{"formula": "NaCl", "source": "lab-measured", "melting point [°C]": 804}
{"formula": "Al(NO3)3(H2O)9 (melts in its water of hydration)", "source": "lab-measured", "melting point [°C]": 73}
{"formula": "K2WO4", "source": "lab-measured", "melting point [°C]": 923}
{"formula": "Pr2O3", "source": "lab-measured", "melting point [°C]": 2199}
{"formula": "Gd3Ga5O12", "source": "lab-measured", "melting point [°C]": 1740}
{"formula": "LaAlO3 (Th-doped, up to 2%)", "source": "lab-measured", "melting point [°C]": 2080}
{"formula": "SiHF3", "source": "lab-measured", "melting point [°C]": -131.4}
{"formula": "CaZrO3 (monoclinic)", "source": "lab-measured", "melting point [°C]": 2345}
{"formula": "CrO2F2", "source": "lab-measured", "melting point [°C]": 30.5}
{"formula": "Co2B", "source": "lab-measured", "melting point [°C]": 1265}
{"formula": "Na5Ga8", "source": "lab-measured", "melting point [°C]": 556}
{"formula": "CaV2O6", "source": "lab-measured", "melting point [°C]": 778}
{"formula": "Cr11Ge19 (incongruent (peritectic))", "source": "lab-measured", "melting point [°C]": 955}
{"formula": "UClF3 (incongruent)", "source": "lab-measured", "melting point [°C]": 530}
{"formula": "ReO3Br", "source": "lab-measured", "melting point [°C]": 39.5}
{"formula": "Li4Sn", "source": "lab-measured", "melting point [°C]": 765}
{"formula": "PFBr2", "source": "lab-measured", "melting point [°C]": -115}
{"formula": "H2Te", "source": "lab-measured", "melting point [°C]": -50}
{"formula": "Pb3O4 (tetragonal)", "source": "lab-measured", "melting point [°C]": 830}
{"formula": "Tl3PbCl5", "source": "lab-measured", "melting point [°C]": 397}
{"formula": "CaZrO3 (approximate)", "source": "lab-measured", "melting point [°C]": 2340}
{"formula": "CaFeSiO4 (iron-monticellite, orthorhombic)", "source": "lab-measured", "melting point [°C]": 1208}
{"formula": "AgBr", "source": "lab-measured", "melting point [°C]": 431}
{"formula": "Bi2S3", "source": "lab-measured", "melting point [°C]": 775}
{"formula": "ZrF4 (monoclinic)", "source": "lab-measured", "melting point [°C]": 910}
{"formula": "Gd3Ga5O12 (Ia-3d, garnet)", "source": "lab-measured", "melting point [°C]": 1750}
{"formula": "In2Mn3I12 (incongruent, metastable phase)", "source": "lab-measured", "melting point [°C]": 220}
{"formula": "In (bulk)", "source": "lab-measured", "melting point [°C]": 157}
{"formula": "Pt0.678Rh0.322", "source": "lab-measured", "melting point [°C]": 1905}
{"formula": "CrSi2 (hexagonal)", "source": "lab-measured", "melting point [°C]": 1490}
{"formula": "CoSi2", "source": "lab-measured", "melting point [°C]": 1300}
{"formula": "ZnI2(H2O)2 (congruent, salt hydrate)", "source": "lab-measured", "melting point [°C]": 27}